## Th2Ag(PO4)3
Experimental results
monoclinic angle β: 101.1 °